Values from experiment

Pb(Fe0.5Nb0.5)O3 (powder, G-type, weak ferromagnetism below Néel temperature) by measurement -> magnetic order antiferromagnetic
NpFe2 (polycrystal, Laves phase) by measurement -> magnetic order ferromagnetic
Cr0.5Ag0.5PS3 by measurement -> magnetic order antiferromagnetic
BaFeO2.75 (cubic perovskite) by measurement -> magnetic order antiferromagnetic
Co0.5Fe0.5S2 by measurement -> magnetic order ferromagnetic
Dy (low temperature, below an intermediate antiferromagnetic phase) by measurement -> magnetic order ferromagnetic
YVO3 (G-type, low-temperature phase below T_N1) by measurement -> magnetic order antiferromagnetic
Bi0.5Sr0.5Fe0.5Cr0.25Nb0.25O3 (ceramic, double perovskite, spin-frustrated) by measurement -> magnetic order ferromagnetic
Fe2O3 (hematite (α), canted above the Morin transition) by measurement -> magnetic order antiferromagnetic
PrBa2Cu3O7 (Pr moments) by measurement -> magnetic order antiferromagnetic
FeF2 (bct magnetic-ion lattice) by measurement -> magnetic order antiferromagnetic
Gd2O3 (Ia-3, cubic anti-bixbyite, non-collinear) by measurement -> magnetic order antiferromagnetic
Er2Ni21.8B6.3 (Fm-3m) by measurement -> magnetic order antiferromagnetic
HoCo2Si2 by measurement -> magnetic order antiferromagnetic
Mn5Ge2 (κ) by measurement -> magnetic order ferrimagnetic
Co4P (amorphous) by measurement -> magnetic order ferromagnetic